Experimental results

Researchers measured InAs (cubic, 298 K) and found that its standard entropy is 75.7 J/(mol K).
Researchers measured Fe3C (298 K) and found that its standard entropy is 101.4 J/(mol K).
When Na2SO4 (298 K) is measured, the standard entropy is 149.4 J/(mol K).
Researchers measured Ag2O (298 K) and found that its standard entropy is 121 J/(mol K).
Researchers measured V6O13 (298 K) and found that its standard entropy is 335 J/(mol K).
When ZrBr4 (cubic) is measured, the standard entropy is 225 J/(mol K).
Researchers measured CoS (hexagonal) and found that its standard entropy is 62 J/(mol K).
When BaWO4 (298 K) is measured, the standard entropy is 154.1 J/(mol K).
When NH4NO3 (IV, 298 K) is measured, the standard entropy is 151.08 J/(mol K).
Researchers measured Ca(PO3)2 (β, 298 K) and found that its standard entropy is 146.94 J/(mol K).
Researchers measured CuSe (α, 298.15 K) and found that its standard entropy is 66.3 J/(mol K).
When Se (298 K) is measured, the standard entropy is 42.47 J/(mol K).
When FeO (298 K) is measured, the standard entropy is 59 J/(mol K).
Researchers measured NH4Br (cubic, 298 K) and found that its standard entropy is 113 J/(mol K).
Researchers measured LiH (298 K) and found that its standard entropy is 20.037 J/(mol K).
Researchers measured ZrO2 (baddeleyite, 298 K) and found that its standard entropy is 50.3 J/(mol K).
Researchers measured NaAlSi3O8 (analbite) and found that its standard entropy is 226.4 J/(mol K).
Researchers measured C and found that its standard entropy is 6 J/(mol K).
When GaCl3 (298 K) is measured, the standard entropy is 142 J/(mol K).
Researchers measured CaMgSiO4 (monticellite, 298 K) and found that its standard entropy is 108.3 J/(mol K).
Researchers measured Fe0.95O (wüstite, 298 K) and found that its standard entropy is 59.4 J/(mol K).
When CaSiO3 (α, 298 K) is measured, the standard entropy is 87.4 J/(mol K).
When Na4V2O7 (298 K) is measured, the standard entropy is 318.6 J/(mol K).
When TlNO3 (298.15 K) is measured, the standard entropy is 164.43 J/(mol K).
Researchers measured Na2O2 (298 K) and found that its standard entropy is 94.6 J/(mol K).
Researchers measured SiO2 (298 K) and found that its standard entropy is 41.46 J/(mol K).
Researchers measured Sr(NO3)2 (298 K) and found that its standard entropy is 194.56 J/(mol K).
When NaOH (II) is measured, the standard entropy is 64.18 J/(mol K).
Researchers measured AgI (298.15 K) and found that its standard entropy is 114.44 J/(mol K).
When ZnCl2 (α, 298 K) is measured, the standard entropy is 111.5 J/(mol K).
When La (298 K) is measured, the standard entropy is 56.9 J/(mol K).
When NaBH4 (cubic, 298 K) is measured, the standard entropy is 101.5 J/(mol K).